Laboratory data

In the laboratory, In0.53Ga0.47As shows a zone-centre LO phonon of 32 meV.